Measured properties

formula, source, pressure derivative of the bulk modulus
"FeO (wüstite, 298 K)", measured, 3.4
"Mg2SiO4 (wadsleyite (β), 298 K)", measured, 4.3
"Mg2SiO4 (Imma, wadsleyite)", measured, 4.2
"KCl (Fm-3m, rock salt, adiabatic modulus, 295 K)", measured, 5.3
"Al2SiO5 (Pnma, sillimanite, uncertainty of 3)", measured, 4
"(Mg0.85Fe0.11)2SiH0.16O4 (Fd-3m, hydrous ringwoodite (γ), hydrous, 1.0 wt% H2O, adiabatic, finite strain fit, 298 K)", measured, 5.3
LaCl3, measured, 6
"B (β, fit to 31 GPa)", measured, 4.2
Na (isothermal), measured, 4.1
"EuMnO3 (Pnma, powder, orthorhombic perovskite, Birch-Murnaghan fit, 298 K)", measured, 3.7